| compound | saturation magnetisation [T], measured |
|---|---|
| YCo5 (P6/mmm, CaCu5 type) | 1.07 |